Experiment gives NaOH (298 K) a formation enthalpy of -425.93 kJ/mol.
Experiment gives Al2(SeO4)3 (298.15 K) a formation enthalpy of -2561.7 kJ/mol.
Experiment gives AuSb2 (298 K) a formation enthalpy of -19.46 kJ/mol.
Experiments find that K2S2O5 (P21/m, K0_1 type, 298 K) has a formation enthalpy of -1517.5 kJ/mol.
Experiments find that ThCl4 (298 K) has a formation enthalpy of -1191 kJ/mol.
Experiment gives TaCl3 (298 K) a formation enthalpy of -581.6 kJ/mol.
Experiment gives HgS (red, 298 K) a formation enthalpy of -58.24 kJ/mol.
Experiments find that SrH2 (298 K) has a formation enthalpy of -176 kJ/mol.
Experiments find that MgO (macrocrystal, 298 K) has a formation enthalpy of -601.7 kJ/mol.
Experiments find that CdTe (298 K) has a formation enthalpy of -92 kJ/mol.
Experiments find that HfO2 (monoclinic, 298 K) has a formation enthalpy of -1117.6 kJ/mol.
Experiment gives Sb2O3 (cubic, 298 K) a formation enthalpy of -711.3 kJ/mol.
Experiments find that CoCl2 (298 K) has a formation enthalpy of -310 kJ/mol.
Experiments find that LiNO3(H2O)3 (298 K) has a formation enthalpy of -1375 kJ/mol.
Experiment gives Te2P2O9 (298 K) a formation enthalpy of -2264.4 kJ/mol.
Experiments find that CaH2 (298 K) has a formation enthalpy of -182 kJ/mol.
Experiments find that Mn2O3 (cubic) has a formation enthalpy of -959 kJ/mol.
Experiments find that Cs2SO4 (orthorhombic, 298 K) has a formation enthalpy of -1444.3 kJ/mol.
Experiment gives Ba(OH)2 (298 K) a formation enthalpy of -946.4 kJ/mol.
Experiments find that Mn2O3 (298 K) has a formation enthalpy of -956.88 kJ/mol.
Experiments find that AgTlS (298 K) has a formation enthalpy of -73.3 kJ/mol.
Experiment gives CsCl (sII, 298.15 K) a formation enthalpy of -433 kJ/mol.
Experiments find that MgS (298 K) has a formation enthalpy of -347 kJ/mol.
Experiments find that ZnS (F-43m, zincblende, 298.15 K) has a formation enthalpy of -206 kJ/mol.
Experiments find that Ag2S (orthorhombic, 298 K) has a formation enthalpy of -32.59 kJ/mol.
Experiments find that Mg3Al2Si3O12 (pyrope, calorimetric, 298 K) has a formation enthalpy of -6290.8 kJ/mol.
Experiments find that NiWO4 (298 K) has a formation enthalpy of -1128.4 kJ/mol.
Experiment gives NaNO3 (298 K) a formation enthalpy of -467 kJ/mol.
Experiment gives Co3O4 (298 K) a formation enthalpy of -891 kJ/mol.
Experiments find that MgSO3(H2O)6 (298 K) has a formation enthalpy of -2816.1 kJ/mol.
Experiment gives TiC (nonstoichiometric compound, 298 K) a formation enthalpy of -183.7 kJ/mol.
Experiments find that V2O3 (R-3c, corundum) has a formation enthalpy of -1229 kJ/mol.